Values from experiment

As measured, C (graphite, graphitized carbon black, initial differential heat, approximate, for n-valerianic acid) is found to have a heat of adsorption of 12.3 kcal/mol.